Experimental results

V0.799Si0.201 (Pm-3n, A15, off-stoichiometric, 20.1 at.% Si) | lab-measured | superconducting temperature 9.4 K
PdH0.87 (Fm-3m, NaCl type) | lab-measured | superconducting temperature 4 K